Laboratory data

In the laboratory, Ge (300 K) shows a static permittivity of 16.
According to lab measurements, Bi4(GeO4)3 (eulytite structure, 298 K) has a static permittivity of 16.4.
In the laboratory, Sr3ZnTa2O9 (ceramic, at microwave frequency) shows a static permittivity of 28.
In the laboratory, MgTiO3 (film, at 1 MHz, electrophoretic thick film, sintered) shows a static permittivity of 18.3.
In the laboratory, Ba0.25Sr0.75Nb2O6 (clamped, at 15 MHz, along c) shows a static permittivity of 3400.
According to lab measurements, LiTaO3 (X-cut 112° Y-propagation SAW substrate) has a static permittivity of 42.
According to lab measurements, LiAlSi2O6 (ceramic, spodumene) has a static permittivity of 6.
In the laboratory, BaTiO3 (tetragonal, dc, in the basal plane) shows a static permittivity of 3700.